formula, source, refractive index
"KCa4F(Si4O10)2(H2O)8 (at 589 nm, apophyllite, in the basal plane)", experimental, 1.535
"ZnFe4(SO4)6(OH)2(H2O)20 (P-1, at 589 nm, zincocopiapite, middle principal value)", experimental, 1.554
"CaMg(CO3)2 (at 589 nm, dolomite, in the basal plane)", experimental, 1.68
"CuSO4(H2O)5 (at 589 nm, chalcanthite, anisotropic crystal)", experimental, 1.54
"GaAs (F-43m, at 632 nm, zincblende)", experimental, 3.86
"SiO2 (amorphous, fusion-formed glass)", experimental, 1.458
"BaMg(CO3)2 (at 589 nm, norsethite, along c)", experimental, 1.519
InAs (high-frequency optical limit), experimental, 3.44
"CaCO3 (R-3c, at 589 nm, calcite, natural, analysed, nearly pure, along c)", experimental, 1.488
"Mg(UO2)2(AsO4)2(H2O)10 (P42/n, at 589 nm, novacekite II, synthetic, biaxial, greatest principal value)", experimental, 1.595
"Ge (film, in the infrared)", experimental, 4.05
"Ca2B6O11(H2O)13 (at 589 nm, inyoite, least principal value)", experimental, 1.492
"MgO(Al2O3)3.5 (Fd-3m, at 589 nm, spinel)", experimental, 1.727
"KNbO3 (at 488 nm, least principal value)", experimental, 2.2275
Sr (at 580 nm), experimental, 0.61
As2O3 (claudetite), experimental, 1.92